Measured properties

formula & method & density [g/cm³] \\
\hline
Al2O3 (hexagonal close-packed oxygen (corundum)) & experiment & 4 \\
Li (specific gravity relative to water at 4 C) & experiment & 0.53 \\
NaCl (Fm-3m, halite, mineral specific gravity) & experiment & 2.1 \\
CaAl2Si3O10(H2O)3 (scolecite) & experiment & 2.3 \\
Ba & experiment & 3.7 \\
ZnAl2S4 (Fd-3m, spinel) & experiment & 3.3 \\
BaO2(H2O2)2 (β) & experiment & 3.4 \\
Pt0.899Ir0.101 & experiment & 22 \\
Ba2PBr (R-3m, anti-α-NaFeO2 type) & experiment & 4.3 \\
Ba (293 K) & experiment & 3.6 \\
CoF2(H2O)4 (Pca21) & experiment & 2.2 \\
ThB6 (Pm-3m, CaB6 type) & experiment & 7.1 \\
SrB6 (Pm-3m) & experiment & 3.4 \\
NaBH4 & experiment & 1 \\
CuZn2 (danbaite, cubic, calculated from cell) & experiment & 7.4 \\
NbAl3 & experiment & 4.5 \\
PrB6 (cubic) & experiment & 4.9 \\
Bi2MoO6 (Pca21, koechlinite, X-ray density) & experiment & 8.3 \\
SiP (powder) & experiment & 2.4 \\
IrSn1.5S1.5 (skutterudite-type, 298 K) & experiment & 8.4 \\
Al2S3 (P63mc, wurtzite) & experiment & 2.5 \\
Se (hexagonal, 293 K) & experiment & 4.8 \\
Cs2CrO4 (298 K) & experiment & 4.2 \\
Hg3SiS2F6 (β, hexagonal, direct experimental density) & experiment & 6.7 \\